As measured, Nb3B2 (1300 to 2300 K) is found to have a linear thermal expansion coefficient of 13.9 10⁻⁶/K.

La0.8Sr0.2Ga0.8Mg0.2O3 (ceramic, average; oxygen-deficient (O3-delta), 298 to 1273 K) was studied experimentally, and its linear thermal expansion coefficient equals 12.1 10⁻⁶/K.

As measured, BeO (ceramic, ceramic of density 2.8 g/cm3, 298 to 573 K) is found to have a linear thermal expansion coefficient of 6.8 10⁻⁶/K.

Rh (279 to 294 K) was studied experimentally, and its linear thermal expansion coefficient equals 8.76 10⁻⁶/K.